Reported measurements

NdRu4As12 (Im-3, filled skutterudite, Curie-Weiss fit above 60 K, for Nd) by measurement -> effective paramagnetic moment 3.58 μB
Ho3Al2 (for Ho) by measurement -> effective paramagnetic moment 10.9 μB
HoS (for Ho) by measurement -> effective paramagnetic moment 10.03 μB
UNi2Si2 (I4/mmm, ThCr2Si2 type, for U, in the basal plane) by measurement -> effective paramagnetic moment 3.55 μB
KFeF4 (room-temperature effective moment, not from Curie-Weiss fit, for Fe, 298 K) by measurement -> effective paramagnetic moment 3.86 μB
Er2(SO4)3(H2O)8 (mean moment, for Er, 140 K) by measurement -> effective paramagnetic moment 9.291 μB
VOCl (Pmmn, FeOCl type, for V, 300 K) by measurement -> effective paramagnetic moment 2.06 μB
Au49Al36Yb15 (1/1 approximant, Tsai-type, high-temperature fit, intermediate-valence Yb, for Yb) by measurement -> effective paramagnetic moment 3.96 μB